Experimental results

compound, source, Grüneisen parameter
Al (73 K), measured, 2
"Cu (thermodynamic definition, ambient conditions)", measured, 2.02